| formula | unit cell, lab-measured |
|---|---|
| Ni3S2 (powder) | a = 5.738 Å, c = 7.126 Å |
| Ba(Sc0.5Pa0.5)O3 (Fm-3m, (NH4)3FeF6 type ordered perovskite) | a = 8.549 Å |
| SeOF2(NbF5) (orthorhombic) | b = 7.13 Å |
| K2NaAlF6 (Pa-3, powder, elpasolite) | a = 8.109 Å |
| ZnS (R3m, 9R, hexagonal axes) | a = 3.82 Å, c = 28.08 Å |
| Fe1.78Al0.22O3 (powder, maghemite (γ), 11 mole % Al, prepared by oxidation of magnetite) | a = 8.292 Å |
| Ti2O3 (R-3c, corundum, 296 K) | a = 5.158 Å, c = 13.611 Å |
| SiO2 (P3121, α-quartz) | a = 4.91 Å, c = 5.4 Å |